Laboratory data

## Si3N4 (amorphous, film, mobility gap, literature values differ)
Lab-measured results
band gap: 5.1 eV

## CaCuO2
Lab-measured results
band gap: 1.5 eV

## InSb (F-43m, sphalerite, direct, photogalvanomagnetic, 1.8 K)
Lab-measured results
band gap: 0.24 eV

## Si (amorphous, film, hydrogenated a-Si:H)
Lab-measured results
band gap: 1.6 eV

## Ir3Si5
Lab-measured results
band gap: 1.2 eV

## SnSe
Lab-measured results
band gap: 0.9 eV

## NaI (Fm-3m, rock salt, mostly low-temperature values)
Lab-measured results
band gap: 5.9 eV

## Si (indirect, rounded band-edge recombination energy)
Lab-measured results
band gap: 1.1 eV

## MoO3 (n-type)
Lab-measured results
band gap: 3.1 eV

## AlAs (0 K)
Lab-measured results
band gap: 2.25 eV

## PbTe (direct, from K^2 against photon energy, optical absorption)
Lab-measured results
band gap: 0.32 eV

## Ag2Se (β, thermal gap from conductivity at 170-300 K, intrinsic electrical conductivity)
Lab-measured results
band gap: 0.06 eV